Values from experiment

CdS (at 630 nm, hexagonal, 6mm, r13, clamped, magnitude; sign opposite to r33) was studied experimentally, and its Pockels coefficient equals 1.1 pm/V.
As measured, Sr0.6Ba0.4Nb2O6 (r13) is found to have a Pockels coefficient of 55 pm/V.
As measured, CdS (at 1150 nm, hexagonal, point group 6mm, r51) is found to have a Pockels coefficient of 2 pm/V.
(PbMg0.3333Nb0.6667O3)0.58(PbTiO3)0.42 (effective coefficient r_c, poled along <001>, 298 K) was studied experimentally, and its Pockels coefficient equals 21 pm/V.
As measured, KH2PO4 (at 550 nm, r63, unclamped (DC voltage)) is found to have a Pockels coefficient of 10.6 pm/V.
LiNbO3 (at 632.8 nm, r13, clamped, 298 K) was studied experimentally, and its Pockels coefficient equals 7.68 pm/V.
As measured, Ba0.8Na0.4Nb2O6 (at 633 nm, r13, clamped) is found to have a Pockels coefficient of 7.2 pm/V.
As measured, LiNbO3 (r33, unclamped) is found to have a Pockels coefficient of 30.8 pm/V.
As measured, GaAs (r41 = r52 = r63) is found to have a Pockels coefficient of 1.1 pm/V.
CdS (at 1150 nm, hexagonal 6mm, rc = r33 - (no/ne)^3 r13, unclamped) was studied experimentally, and its Pockels coefficient equals 6.2 pm/V.
As measured, Ba2NaNb5O15 (r42, unclamped) is found to have a Pockels coefficient of 92 pm/V.
NaNH4SeO4(H2O)2 (phase I, orthorhombic, r52, 296 K) was studied experimentally, and its Pockels coefficient equals 0.07 pm/V.
As measured, Ba0.25Sr0.75Nb2O6 (at 633 nm, tetragonal, r51, unclamped (low frequency)) is found to have a Pockels coefficient of 42 pm/V.
As measured, LiTaO3 (at 3390 nm, trigonal 3m, r13, clamped) is found to have a Pockels coefficient of 4.5 pm/V.
As measured, PbTiO3 (tetragonal, r13) is found to have a Pockels coefficient of 13.8 pm/V.
As measured, (PbMg0.3333Nb0.6667O3)0.62(PbTiO3)0.38 (tetragonal, effective coefficient r_c, poled along <001>, 298 K) is found to have a Pockels coefficient of 41 pm/V.
As measured, KH2PO4 (paraelectric, point group -42m, r41, unclamped) is found to have a Pockels coefficient of 8.6 pm/V.
InP (at 1060 nm, zincblende, r41, unclamped) was studied experimentally, and its Pockels coefficient equals -1.32 pm/V.
KH2PO4 (r63, unclamped) was studied experimentally, and its Pockels coefficient equals 11.6 pm/V.
LiNbO3 (r42) was studied experimentally, and its Pockels coefficient equals 30 pm/V.
As measured, KH2AsO4 (at 546 nm, tetragonal (-42m), r63, unclamped) is found to have a Pockels coefficient of -10.9 pm/V.
Bi4Ge3O12 (at 632.8 nm, r41, unclamped) was studied experimentally, and its Pockels coefficient equals 0.95 pm/V.
As measured, GaAs (at 1000 nm, r41 = r52 = r63) is found to have a Pockels coefficient of 1.5 pm/V.
As measured, BaSr3Nb8O24 (at 630 nm, r51, 298 K) is found to have a Pockels coefficient of 42 pm/V.
LiNbO3 (at 632.8 nm, r22, unclamped, 373 K) was studied experimentally, and its Pockels coefficient equals 6.81 pm/V.
NaNO2 (at 546 nm, r61, unclamped, X2 polar axis) was studied experimentally, and its Pockels coefficient equals -3 pm/V.
As measured, CdS (at 1150 nm, r13, unclamped) is found to have a Pockels coefficient of 3.1 pm/V.
ZnTe (r41, clamped, 298 K) was studied experimentally, and its Pockels coefficient equals 4.3 pm/V.
KH2PO4 (r41, sign uncertain) was studied experimentally, and its Pockels coefficient equals 8.6 pm/V.
LiIO3 (at 633 nm, hexagonal, r51, clamped) was studied experimentally, and its Pockels coefficient equals 3.3 pm/V.
As measured, KNbO3 (orthorhombic perovskite (mm2), r51) is found to have a Pockels coefficient of 105 pm/V.
Sr0.50Ba0.50Nb2O6 (at 633 nm, 4mm, effective rc, clamped) was studied experimentally, and its Pockels coefficient equals 90 pm/V.